Measured properties

La (heat of sublimation, 0 K) | experimental | cohesive energy 99 kcal/mol
K2O (experimental atomization energy per formula unit) | experimental | cohesive energy 189 kcal/mol